## FeSn2 (tetragonal)
Lab-measured results
magnetic order: antiferromagnetic

## LaTiO3 (orthorhombic perovskite)
Lab-measured results
magnetic order: antiferromagnetic

## SmMn2Si2 (I4/mmm, polycrystal, ThCr2Si2 type, below about 35 K, antiferromagnetic above)
Lab-measured results
magnetic order: ferromagnetic

## Co2B (I4/mcm, Al2Cu type)
Lab-measured results
magnetic order: ferromagnetic

## BaFe2As2 (Fmmm, orthorhombic Fmmm, commensurate spin-density wave)
Lab-measured results
magnetic order: antiferromagnetic

## Fe7Se8 (3c superstructure)
Lab-measured results
magnetic order: ferrimagnetic

## Tm (below 25 K)
Lab-measured results
magnetic order: ferrimagnetic

## Co(OH)2
Lab-measured results
magnetic order: antiferromagnetic

## LaMnO3 (perovskite, ferromagnetic coupling within (001) planes, antiferromagnetic along [001])
Lab-measured results
magnetic order: antiferromagnetic

## VF2 (rutile)
Lab-measured results
magnetic order: antiferromagnetic

## Ce2Zn3(NO3)12(H2O)24 (trigonal)
Lab-measured results
magnetic order: antiferromagnetic

## DySe (type II, zero field, deduced from magnetization)
Lab-measured results
magnetic order: antiferromagnetic

## Mn1.95Cr0.05Sb (P4/nmm, Cu2Sb type, below exchange inversion, ferrimagnetic above)
Lab-measured results
magnetic order: antiferromagnetic

## Ni2MnSb (Heusler)
Lab-measured results
magnetic order: ferromagnetic

## TmTiO3 (Pnma)
Lab-measured results
magnetic order: ferrimagnetic

## Er0.86Gd0.14Al2
Lab-measured results
magnetic order: ferromagnetic

## BaFe2As2 (stripe spin-density-wave order)
Lab-measured results
magnetic order: antiferromagnetic

## Fe3GeTe2 (two-dimensional van der Waals material, helical phase also reported)
Lab-measured results
magnetic order: ferromagnetic

## LaMnO3
Lab-measured results
magnetic order: antiferromagnetic

## Ho (conical helix with net moment along c)
Lab-measured results
magnetic order: ferromagnetic

## Cs2MnCoF6 (12R)
Lab-measured results
magnetic order: ferrimagnetic

## YMn3Al4O12 (A-site-ordered perovskite)
Lab-measured results
magnetic order: antiferromagnetic

## MnO2 (powder, tetragonal, 20 K)
Lab-measured results
magnetic order: antiferromagnetic

## Ho1.2Mo6S8
Lab-measured results
magnetic order: ferromagnetic